Hf0.4Al0.6O1.7 (amorphous, film, ALD film, 60% Al of cations) was studied experimentally, and its static permittivity equals 12. As measured, Pb0.94Sr0.06(Ti0.47Zr0.53)O3 (ceramic, along poling axis, clamped (constant strain), along c) is found to have a static permittivity of 635. ZnO (298 K) was studied experimentally, and its static permittivity equals 8.8. As measured, Pb0.45Ca0.55Fe0.475Nb0.475Sn0.05O3 (ceramic, perovskite, at microwave frequencies) is found to have a static permittivity of 86. As measured, CdTe (F-43m, zincblende, approximate) is found to have a static permittivity of 11. As measured, LiTaO3 (along polar axis, constant stress assumed, along c) is found to have a static permittivity of 47. BaNd2Ti5O14 (ceramic) was studied experimentally, and its static permittivity equals 80. K0.95Li0.05Ta0.56Nb0.44O3 (unpoled, cooling run, loss tangent 0.074, 298 K) was studied experimentally, and its static permittivity equals 7270.